Values from experiment

## SiC (P63mc, 6H, varies with doping density, in the basal plane, 300 K)
Measured results
electron mobility: 400 cm²/(V s)